Values from experiment

[measured] NH4N3 (solid): formation enthalpy = 27 kcal/mol
[measured] KI (NaCl type, 298 K): formation enthalpy = -78 kcal/mol
[measured] GeS (298 K): formation enthalpy = -18 kcal/mol
[measured] W2C (hexagonal): formation enthalpy = -7.1 kcal/mol